formula, source, resistivity [μΩ cm]
Pt0.761Ru0.239, measured, 46
"Gd (polycrystal, 78.2 K)", measured, 20
TiB2 (298 K), measured, 6.4
Pd (99.9% purity), measured, 10.7
"Tl (conductivity, pure, 90 K)", measured, 4.08
"Zr (hexagonal, 273 K)", measured, 40
"Cu0.805Zn0.195 (80 wt% Cu, 100 K)", measured, 3.44
NiSi2 (cubic), measured, 34
W2C (orthorhombic), measured, 76
CuAl, measured, 11.4
"Fe (99.9% pure, approximate value, 293 K)", measured, 10
"Ti (near room temperature, 298 K)", measured, 42
"Fe0.229Ni0.771 (annealed, nominal commercial composition in wt%, 298 K)", measured, 16
"K (ideal, residual resistivity subtracted, 273 K)", measured, 6.447
"Li (solid at melting point, 454 K)", measured, 15.6
"Ag (film, electrodeposited from cyanide bath)", measured, 1.59